Laboratory data

In the laboratory, Na (sublimation energy at 0 K, 0 K) shows a cohesive energy of 1.1 eV per atom.